By experiment, one obtains for Fe2SiO4 (fayalite (olivine), adiabatic, recommended values, 298 K) an elastic constant C13 of 92 GPa. Measurements on Mg2SiO4 (forsterite) yield an elastic constant C13 of 66 GPa. By experiment, one obtains for Mg1.86Fe0.14SiO4 (olivine, 298 K) an elastic constant C13 of 71.6 GPa. Measurements on Mg2SiO4 (wadsleyite (β), 298 K) yield an elastic constant C13 of 110 GPa. By experiment, one obtains for HIO3 (α, constant electric field) an elastic constant C13 of 11.1 GPa. By experiment, one obtains for Nd an elastic constant C13 of 16.6 GPa. By experiment, one obtains for Bi (trigonal, 298 K) an elastic constant C13 of 23.4 GPa. Measurements on Cs2SO4 (orthorhombic, 293 K) yield an elastic constant C13 of 18.15 GPa.